Laboratory data

Researchers measured Tl2Ba2Ca0.95Y0.05Cu2O8 (ceramic, Tl-2212, nominal cations, 300 K) and found that its Seebeck coefficient is 0.9 μV/K.
When Pt (absolute, 500 K) is measured, the Seebeck coefficient is -9.69 μV/K.
When Pd (300 K) is measured, the Seebeck coefficient is -10.7 μV/K.
When Co2MnGe (300 K) is measured, the Seebeck coefficient is -15 μV/K.
When Eu0.1Co4Sb12 (4.9e+20 carriers per cm³, filled skutterudite, nominal filling, 7.9% void occupancy found) is measured, the Seebeck coefficient is -116 μV/K.
Researchers measured FeB and found that its Seebeck coefficient is -14.2 μV/K.
When Na (Im-3m, bcc, 273 K) is measured, the Seebeck coefficient is -5.4 μV/K.
When SnSe0.87S0.1I0.03 (polycrystal, 3.8e+16 carriers per cm³, n-type, parallel to pressing direction, 773 K) is measured, the Seebeck coefficient is -624.5 μV/K.
Researchers measured Bi2Te3 (film, 3.1e+19 carriers per cm³, n-type, in film plane, mixed (00l) + (015) orientation, 298 K) and found that its Seebeck coefficient is -208 μV/K.
When Er (minimum of the curve, along c, 25 K) is measured, the Seebeck coefficient is -3.8 μV/K.
When Al (300 K) is measured, the Seebeck coefficient is -1.66 μV/K.
When UAsSe (P4/nmm, PbFCl type, in the basal plane, 298 K) is measured, the Seebeck coefficient is 17 μV/K.
When CoNi2S4 (Fd-3m, spinel, 298 K) is measured, the Seebeck coefficient is -1.8 μV/K.
Researchers measured Ga (older Pb reference scale, along [001], 300 K) and found that its Seebeck coefficient is 2.13 μV/K.
Researchers measured Ti3O (1400 K) and found that its Seebeck coefficient is -11 μV/K.